Values from experiment

| compound | density [g/cm³], lab-measured |
|---|---|
| Na4Cu8Ge3S12(H2O)2 (cubic) | 2.944 |
| Mo5Si3 (I4/mcm, D8m) | 8.12 |
| HFe3Al2(PO4)4F(H2O)18 (mcauslanite, triclinic) | 2.22 |
| Os | 22.47 |